## MgMoO4(H2O)5 (P-1, triclinic, calculated from unit cell)
Measured results
density: 2.24 g/cm³

## Na6Ca2Al6Si6O24(CO3)2 (cancrinite, natural gem specimen)
Measured results
density: 2.435 g/cm³

## Cu2MnIn (Heusler)
Measured results
density: 8.24 g/cm³

## Ni (polycrystal, commercial purity, 99.6% Ni, wrought, 298 K)
Measured results
density: 8.89 g/cm³

## CuFe2O4 (spinel)
Measured results
density: 5.35 g/cm³

## ZrC (listed as bulk density)
Measured results
density: 6.7 g/cm³

## Y3Al5O12 (YAG)
Measured results
density: 4.55 g/cm³

## Na2SO4 (anhydrous)
Measured results
density: 2.68 g/cm³

## ZnMn3O7(H2O)3 (chalcophanite)
Measured results
density: 4 g/cm³

## TlHoSe2 (monoclinic)
Measured results
density: 7.4 g/cm³

## Sr7Ga8Sb8 (hexagonal, calculated from X-ray cell, 120 K)
Measured results
density: 5.7 g/cm³

## Mn3B7O13Cl (Pca21, chambersite, calculated from lattice constants)
Measured results
density: 3.48 g/cm³

## CaHPO4 (monetite, specific gravity of mineral)
Measured results
density: 2.93 g/cm³

## GdB2 (hexagonal, theoretical density)
Measured results
density: 7.92 g/cm³

## Co (hexagonal, 523 K)
Measured results
density: 8.7565 g/cm³

## Ta5Si3 (hexagonal, theoretical density)
Measured results
density: 13.06 g/cm³

## Bi0.95Yb0.05FeO3 (ceramic, X-ray density, nominal composition, minor impurity phases present)
Measured results
density: 8.34 g/cm³

## Sb2S3 (orange, 298 K)
Measured results
density: 4.1 g/cm³

## Na2CO3(H2O)10 (C2/c, X-ray density)
Measured results
density: 1.454 g/cm³

## Cd(NO3)2(H2O)4 (given as specific gravity)
Measured results
density: 2.455 g/cm³

## ScB2
Measured results
density: 3.67 g/cm³

## KBr (cubic, given as specific gravity)
Measured results
density: 2.75 g/cm³

## Rb2Th(MoO4)3 (monoclinic)
Measured results
density: 4.99 g/cm³

## Mg2TiO4 (synthetic octahedral crystals, specific gravity)
Measured results
density: 3.52 g/cm³